Measured properties

In the laboratory, C (graphite, in the basal plane, 293 to 810 K) shows a linear thermal expansion coefficient of -0.36 10⁻⁶/K.
In the laboratory, ZnAl2O4 (293 to 1173 K) shows a linear thermal expansion coefficient of 7 10⁻⁶/K.